Experimental results

SiO2 (quartz) was studied experimentally, and its piezoelectric coefficient d25 equals 0.66 pC/N.